{"formula": "GdFe10.5W0.5Mo (I4/mmm, ThMn12 type)", "source": "lab-measured", "Curie temperature [K]": 500}
{"formula": "Ce4Pt9Al13 (Pmmn, polycrystal, ferromagnetic or ferrimagnetic transition)", "source": "lab-measured", "Curie temperature [K]": 0.88}
{"formula": "Pr2Co5Fe12", "source": "lab-measured", "Curie temperature [K]": 818}
{"formula": "Fe (crystalline)", "source": "lab-measured", "Curie temperature [K]": 1042}
{"formula": "CuFe2O4 (spinel, slow cooled)", "source": "lab-measured", "Curie temperature [K]": 726}
{"formula": "Fe2C (ε)", "source": "lab-measured", "Curie temperature [K]": 653}
{"formula": "PrTiFe11 (I4/mmm, polycrystal, ThMn12 type)", "source": "lab-measured", "Curie temperature [K]": 550}
{"formula": "SmNi3CoB", "source": "lab-measured", "Curie temperature [K]": 90}
{"formula": "La0.7Sr0.3MnO3", "source": "lab-measured", "Curie temperature [K]": 353}
{"formula": "GdAl2 (Fd-3m, C15)", "source": "lab-measured", "Curie temperature [K]": 170}
{"formula": "Mn3In", "source": "lab-measured", "Curie temperature [K]": 583}
{"formula": "Ba2MnReO6 (double perovskite)", "source": "lab-measured", "Curie temperature [K]": 110}
{"formula": "Gd0.36Y0.64N (film)", "source": "lab-measured", "Curie temperature [K]": 17}
{"formula": "Fe3Si (Fm-3m, Cu2MnAl type)", "source": "lab-measured", "Curie temperature [K]": 808}
{"formula": "GdCo9Fe3B6 (R-3m)", "source": "lab-measured", "Curie temperature [K]": 95}
{"formula": "La0.60Ba0.40Fe0.04Mn0.96O3 (perovskite, at 0.05 T)", "source": "lab-measured", "Curie temperature [K]": 289}